AuPb2 is a metal, with no band gap.

Pa is a metallic conductor, and has no band gap.